[lab-measured] CaAl2Si6O16(H2O)4 (at 589 nm, yugawaralite, other Yugawara sample, optically negative, greatest principal value): refractive index = 1.503